Reported measurements

[measured] TiN (Fm-3m, osbornite (halite group)): density = 5.25 g/cm³
[measured] BaZrSi3O9 (bazirite, given as specific gravity): density = 3.82 g/cm³
[measured] SrB6 (cubic): density = 3.39 g/cm³
[measured] LaTe2 (P4/nmm, Fe2As structure): density = 6.82 g/cm³
[measured] KAl3Si3O10(OH)2 (muscovite, monoclinic): density = 2.8 g/cm³
[measured] ThN (fcc): density = 11.9 g/cm³
[measured] Cd (P63/mmc, hcp (A3), 294 K): density = 8.647 g/cm³
[measured] Fe3B (tetragonal): density = 7.3 g/cm³
[measured] BeAl2O4 (chrysoberyl): density = 3.8 g/cm³
[measured] KB5O8(H2O)4 (orthorhombic, 298 K): density = 1.74 g/cm³
[measured] Fe0.879Si0.121: density = 7.45 g/cm³
[measured] CaSO4(H2O)2 (C2/c, gypsum, specific gravity): density = 2.3 g/cm³